Measured properties

compound, source, Young's modulus [GPa]
"SiC (ceramic, sintered, porosity below 2%)", lab-measured, 400
Ti, lab-measured, 110.3
"Al2O3 (ceramic, sintered alumina, rods about 1.5 mm diameter, 293 K)", lab-measured, 375
W, lab-measured, 407.27
"SiC (ceramic, hot-pressed armor-grade)", lab-measured, 452
Sn, lab-measured, 57.2
Rb, lab-measured, 2.35
"Nb (polycrystal, cast niobium, 1670 K)", lab-measured, 107
ZrO2 (ceramic), lab-measured, 201
"InSb (I, along [100], 100 K)", lab-measured, 44.1
Zr (473 K), lab-measured, 86
"Cu (commercial purity, 293 K)", lab-measured, 110
"Si3N4 (ceramic, hot-pressed, >95% Si3N4)", lab-measured, 310
ZrB2 (ceramic), lab-measured, 450
"SiC (ceramic, hot-pressed, under 1% porosity)", lab-measured, 430
"Fe (wire or whisker, 298 K)", lab-measured, 220